Experimental results

- V6O11 (between Neel temperature and metal-insulator transition, for V): effective paramagnetic moment (experimental) 1.364 μB